Values from experiment

Researchers measured Ni (commercially pure nickel, grade Ni200) and found that its Curie temperature is 360 °C. When Mn3ZnC (perovskite, varies with Mn/Zn ratio) is measured, the Curie temperature is 80 °C. Researchers measured (Fe2O3)0.511(NiO)0.161(ZnO)0.281(CuO)0.047 (ceramic, formula converted from weight percent oxides) and found that its Curie temperature is 150 °C. Researchers measured Fe (bcc) and found that its Curie temperature is 782 °C. When Tb (hcp) is measured, the Curie temperature is -53 °C. Researchers measured Sm0.4Y2.6Fe3.7Ga1.3O12 (film, ferrimagnetic garnet, listed as Neel temperature) and found that its Curie temperature is 114 °C. Researchers measured Ni0.771Fe0.229 (78 wt% Ni) and found that its Curie temperature is 580 °C. When Co0.21Pt0.79 (slowly cooled alloy) is measured, the Curie temperature is 33 °C. Researchers measured Fe3Si (ordered cubic, BiF3 type, approximate) and found that its Curie temperature is 600 °C. When Ni0.848Be0.152 (nominal composition, homogenised at 1120 C and water-quenched, unirradiated) is measured, the Curie temperature is 52 °C. Researchers measured Fe (Im-3m, bcc (α)) and found that its Curie temperature is 778 °C. When BaFe11.5Cu0.333Nb0.167O19 (P63/mmc, ceramic, M-type hexagonal ferrite) is measured, the Curie temperature is 414 °C.